- Na2O (298 K): formation enthalpy (measured) -102.9 kcal/mol
- K2S2O6 (trigonal): formation enthalpy (measured) -413.6 kcal/mol
- K2Si4O9 (A, 298 K): formation enthalpy (measured) -1031.5 kcal/mol
- SiO2 (amorphous, 298 K): formation enthalpy (measured) -216.2 kcal/mol
- CoBr2(NH3) (298 K): formation enthalpy (measured) -85.1 kcal/mol
- FeCl3(H2O)6: formation enthalpy (measured) -532.7 kcal/mol
- Ti5Si3 (hexagonal): formation enthalpy (measured) -147 kcal/mol
- Ce(OH)3: formation enthalpy (measured) -336.2 kcal/mol
- Mg3Bi2 (298 K): formation enthalpy (measured) -30.3 kcal/mol
- NaCNS: formation enthalpy (measured) -40.36 kcal/mol
- NiTe (powder, crystalline): formation enthalpy (measured) -11.6 kcal/mol
- CaSO4 (298 K): formation enthalpy (measured) -340.27 kcal/mol
- POBr3 (relative to white phosphorus): formation enthalpy (measured) -114.6 kcal/mol
- Ba(H2PO2)2 (298 K): formation enthalpy (measured) -421.2 kcal/mol
- UOF2 (298 K): formation enthalpy (measured) -358.3 kcal/mol
- MnI2 (298 K): formation enthalpy (measured) -58 kcal/mol
- K2O (fluorite type, 298 K): formation enthalpy (measured) -86.4 kcal/mol
- CoS: formation enthalpy (measured) -21 kcal/mol
- ZnTiO3 (298 K): formation enthalpy (measured) -309.1 kcal/mol
- H4P2O7: formation enthalpy (measured) -513.7 kcal/mol
- InP (F-43m, sphalerite, 298 K): formation enthalpy (measured) -22 kcal/mol
- K2SiF6 (298 K): formation enthalpy (measured) -671 kcal/mol
- Cr4Al9 (298 K): formation enthalpy (measured) -32.4 kcal/mol
- NiTe1.1 (298 K): formation enthalpy (measured) -13.7 kcal/mol
- As (amorphous, β, relative to gray As, 298 K): formation enthalpy (measured) 1.6 kcal/mol
- CaS (298 K): formation enthalpy (measured) -115 kcal/mol
- Li3Bi (298 K): formation enthalpy (measured) -55.5 kcal/mol
- Ni5P2 (298 K): formation enthalpy (measured) -97.7 kcal/mol
- Na2SiO3 (amorphous, glass, 298 K): formation enthalpy (measured) -360 kcal/mol
- PdS2: formation enthalpy (measured) -19 kcal/mol
- Tl2O (298.15 K): formation enthalpy (measured) -40.4 kcal/mol
- HgS (metacinnabar): formation enthalpy (measured) -12.9 kcal/mol